Values from experiment

CaSn3 (Pm-3m, L1_2) by measurement -> unit cell a = 4.73 Å
FeCO3 (R-3c, siderite) by measurement -> unit cell a = 4.72 Å, c = 15.46 Å